Reported measurements

Researchers measured Rb3GdF6 (congruent) and found that its melting point is 962 °C.
When Cs2HfF6 (incongruent) is measured, the melting point is 632 °C.
When CsZn2F5 (incongruent) is measured, the melting point is 618 °C.
Researchers measured PCl5 (at 122 kPa, sublimes at 1 atm) and found that its melting point is 167 °C.